composition & method & band gap [eV] \\
\hline
GaAs (cubic, direct) & experiment & 1.42 \\
GaP (F-43m, zincblende, 300 K) & experiment & 2.3 \\
NaF & experiment & 11.0 \\
CdSe (F-43m, zincblende, direct, 300 K) & experiment & 1.68 \\
SiC (P63mc, 4H, conduction band minimum labelled X, 2 K) & experiment & 3.27 \\
GaAs (zero-temperature value of the Varshni relation, 0 K) & experiment & 1.52 \\
CdSe (hexagonal, bulk, low temperature) & experiment & 1.84 \\
ZnS (β, 300 K) & experiment & 3.6 \\
TiO2 (I41/amd, anatase, bulk, well-crystallized) & experiment & 3.2 \\
BiOI & experiment & 1.73 \\
Al0.53In0.47P (indirect, lattice matched to GaAs) & experiment & 2.34 \\
LaGaO3 (Pnma, orthorhombic perovskite) & experiment & 4.4 \\
CeO2 & experiment & 2.86 \\
OsP4 (powder, h (high-temperature modification), thermal gap, twice the resistivity activation energy, resistivity vs temperature, 450 to 500 K) & experiment & 0.6 \\
InSb (from conductivity slope or optical absorption edge, not stated which, 298 K) & experiment & 0.18 \\
Al0.44Ga0.56N (film, direct, extrapolated from squared intensity, EELS) & experiment & 4.79 \\
SiC (8H, indirect) & experiment & 2.8 \\
PbSe (Fm-3m, rock-salt, direct, at L point, 0 K) & experiment & 0.15 \\
SiO2 (amorphous, approximate) & experiment & 8.9 \\
Os2Si3 (direct, approximate) & experiment & 2.3 \\
KBr (Fm-3m, rock salt, mostly low-temperature values) & experiment & 7.4 \\
PbTe (Fm-3m, rock-salt, direct, 300 K) & experiment & 0.3 \\
Cu2ZnGeS4 & experiment & 2.28 \\
InN (linear extrapolation to zero electron concentration, absorption and luminescence) & experiment & 0.69 \\